Values from experiment

composition	refractive index (lab-measured)
K2SO4 (at 589 nm, anisotropic crystal)	1.495
Si (at 4000 nm, 298 K)	3.425